Laboratory data

CaCO3 (calcite) | lab-measured | elastic constant C14 -21 GPa
Bi (80 K) | lab-measured | elastic constant C14 8.1 GPa
Hg (trigonal, 83 K) | lab-measured | elastic constant C14 4.7 GPa
CaCO3 (R-3c, calcite, 298 K) | lab-measured | elastic constant C14 -21 GPa
LiTaO3 (constant field, 298 K) | lab-measured | elastic constant C14 -12 GPa
SiO2 (quartz (trigonal), 298 K) | lab-measured | elastic constant C14 -18 GPa